Values from experiment

[measured] Bi0.7La0.3FeO3 (powder): Néel temperature = 358 °C
[measured] FeF2: Néel temperature = -194.84 °C
[measured] Cr: Néel temperature = 37 °C
[measured] CrSb (P63/mmc, NiAs type): Néel temperature = 420 °C
[measured] Ni2MnAl: Néel temperature = 40 °C
[measured] Fe2O3 (R-3c, hematite, approximate, from lattice parameter anomaly): Néel temperature = 682 °C
[measured] FeO (wustite): Néel temperature = -83 °C
[measured] Pb(Fe0.5Ta0.5)O3 (perovskite): Néel temperature = -130 °C
[measured] CoTiO3 (trigonal): Néel temperature = -235.15 °C
[measured] Mn3ZnN (perovskite type, first-order transition): Néel temperature = -83 °C
[measured] NiO: Néel temperature = 265 °C
[measured] Fe2O3 (α, haematite, canted weak ferromagnet, listed as Curie point): Néel temperature = 675 °C
[measured] MnAu2 (spiral antiferromagnet, low field): Néel temperature = 90 °C
[measured] MnO (face centered cubic): Néel temperature = -151.15 °C